Measured properties

When PbF2 is measured, the density is 8.4 g/cm³.
When Fe2S3 (293 K) is measured, the density is 4.3 g/cm³.
Researchers measured As (α, 293 K) and found that its density is 5.727 g/cm³.
Researchers measured SiO2 (amorphous, silica fibre) and found that its density is 2.2 g/cm³.
Researchers measured NH4Cl (solid, 190 K) and found that its density is 1.5666 g/cm³.
When AuCN (298 K) is measured, the density is 7.12 g/cm³.
Researchers measured Ca0.855Ba6.145Al4Sb9 (orthorhombic, calculated from X-ray cell) and found that its density is 5.04 g/cm³.
When Fe (Im-3m, α, bcc (A2)) is measured, the density is 7.861 g/cm³.
When LiAlSi2O6 (monoclinic) is measured, the density is 3.188 g/cm³.
When SiO2 (amorphous, fused silica, approximate value, 293 K) is measured, the density is 2.2 g/cm³.
When K3Ti2Cl9 is measured, the density is 2.33 g/cm³.
When P (red, 293 K) is measured, the density is 2.34 g/cm³.
Researchers measured CaMg4Al5B3Si6O27(OH)4 (R3m, uvite (tourmaline), 298 K) and found that its density is 3.095 g/cm³.
Researchers measured Ca4B10O19(H2O)7 (priceite, specific gravity) and found that its density is 2.4 g/cm³.
Researchers measured Pu (ε, bcc, X-ray density for Pu atomic weight 244, 773 K) and found that its density is 16.856 g/cm³.
Researchers measured WC (hexagonal, theoretical density, approximate) and found that its density is 15.8 g/cm³.
When PtP2 (Pa-3, pyrite) is measured, the density is 9.25 g/cm³.
When PbWO4 is measured, the density is 8.3 g/cm³.
When Zn3(AsO4)2(H2O)8 (C2/m, köttigite) is measured, the density is 3.31 g/cm³.
When Mn(PO3)2 (amorphous, melt-quenched glass) is measured, the density is 2.92 g/cm³.
When SiC (ceramic, substrate ceramic, apparent density) is measured, the density is 3.2 g/cm³.
Researchers measured ZrSiO4 (tetragonal) and found that its density is 4.6 g/cm³.
Researchers measured Ba(OH)2(H2O) (298 K) and found that its density is 3.743 g/cm³.
When Mg10Si3O18H4 (superhydrous phase B, zero-pressure density) is measured, the density is 3.327 g/cm³.
When (NH4)2CuCl4(H2O)2 (tetragonal, 298 K) is measured, the density is 1.99 g/cm³.
When Fe (bcc, 298 K) is measured, the density is 7.9 g/cm³.
When Li2SO4 (specific gravity relative to water) is measured, the density is 2.21 g/cm³.
Researchers measured NdGaSb2 (tetragonal, calculated from X-ray cell) and found that its density is 7.209 g/cm³.
When As2Se3 (amorphous) is measured, the density is 4.55 g/cm³.
Researchers measured KCa4Si8O20F(H2O)8 (apophyllite) and found that its density is 2.4 g/cm³.
Researchers measured KAlSi3O8 (sanidine, at STP) and found that its density is 2.57 g/cm³.
When Te (trigonal, 298 K) is measured, the density is 6.2 g/cm³.